Measured properties

| compound | band gap [eV], lab-measured |
|---|---|
| SnS2 (P-3m1, CdI2 type, indirect, optical absorption) | 2.21 |
| As2Se3 (indirect) | 2.15 |
| Cu3SbSe4 (tetragonal diamond-like, approximate value) | 0.3 |
| MnTe (P63/mmc, NiAs type) | 1.3 |
| SrCu2O2 (298 K) | 3.3 |
| InP (direct, at zone centre, estimated for 0 K, 0 K) | 1.42 |
| CdS (direct, unexcited sample, approximate, 5 K) | 2.58 |
| TiO2 (approximate value) | 3.11 |